Experimental results

| formula | shear modulus [GPa], experimental |
|---|---|
| Ir (cubic, 298 K) | 222.79 |
| Ni79P21 (amorphous, 373 K) | 39 |
| Cu0.706Zn0.294 (70-30 brass by weight) | 41 |
| CaAl2Si2O8 (anorthite, average over crystal directions, 298 K) | 40 |
| Na2Al2Si3O10(H2O)2 (natrolite, isotropic aggregate value, 298 K) | 27.4 |
| Be3Al2Si6O18 (beryl, Voigt-Reuss-Hill average, 298 K) | 79.2 |
| Nb (298 K) | 36.94 |
| Sn (polycrystal, tetragonal) | 20.4 |
| Ti (P63/mmc, hcp) | 41 |
| Al2O3 (R-3c, ceramic, α (corundum), 99.9% pure) | 159 |
| TiO2 (rutile) | 113.1 |
| CaMgSi2O6 (diopside, isotropic average, 298 K) | 64.9 |
| Li0.33La0.57TiO3 | 80 |
| Mg (P63/mmc, hcp) | 18.2 |
| KAlSi3O8 (microcline, 298 K) | 28.1 |
| Al2O3 (R-3c, α-Al2O3, Hill average of single-crystal constants, 298 K) | 163.24 |